Laboratory data

Experiments find that Cr has a cohesive energy of 397.2 kJ/mol.
Experiment gives Rb (standard enthalpy of atomisation at 298.15 K, 298 K) a cohesive energy of 80.9 kJ/mol.
Experiments find that Be (molar sublimation enthalpy) has a cohesive energy of 324.4 kJ/mol.
Experiment gives Rb a cohesive energy of 81 kJ/mol.
Experiment gives Ga (enthalpy of atomisation at 298.15 K, 298 K) a cohesive energy of 272 kJ/mol.
Experiment gives W (Im-3m, bcc, enthalpy of sublimation at 25 C, 298 K) a cohesive energy of 859.8 kJ/mol.
Experiments find that Al (standard enthalpy of atomisation, 298 K) has a cohesive energy of 326 kJ/mol.
Experiments find that Pb (sublimation enthalpy at 298.15 K, 298 K) has a cohesive energy of 195 kJ/mol.
Experiments find that Si (Fd-3m, diamond) has a cohesive energy of 447.99 kJ/mol.
Experiment gives Ni (heat of atomisation) a cohesive energy of 429 kJ/mol.
Experiments find that Cs (enthalpy of atomization) has a cohesive energy of 76 kJ/mol.
Experiment gives AlF3 (enthalpy of atomisation at 298 K, 298.15 K) a cohesive energy of 2067.5 kJ/mol.
Experiments find that Cs (sublimation enthalpy at 298 K, 298 K) has a cohesive energy of 78.2 kJ/mol.
Experiment gives K (sublimation enthalpy at 298 K, 298 K) a cohesive energy of 89.2 kJ/mol.
Experiment gives Co (enthalpy of atomisation at 298 K, 298 K) a cohesive energy of 425 kJ/mol.
Experiments find that Cr (sublimation energy at 298 K, 298 K) has a cohesive energy of 397 kJ/mol.
Experiments find that Se (grey, standard enthalpy of atomization) has a cohesive energy of 227 kJ/mol.
Experiments find that Cd (standard sublimation enthalpy, 298 K) has a cohesive energy of 111.8 kJ/mol.
Experiment gives As (atomization enthalpy at 298 K, 298 K) a cohesive energy of 303 kJ/mol.
Experiments find that Tc (atomisation enthalpy at 298.15 K, 298 K) has a cohesive energy of 678 kJ/mol.
Experiment gives K2O (atomization energy of the solid, per formula unit) a cohesive energy of 791 kJ/mol.
Experiment gives H3PO4 (298 K) a cohesive energy of 3243.3 kJ/mol.
Experiments find that B (atomisation enthalpy) has a cohesive energy of 573 kJ/mol.
Experiments find that Pu (monoclinic, enthalpy of vaporization at 298 K, 298 K) has a cohesive energy of 343 kJ/mol.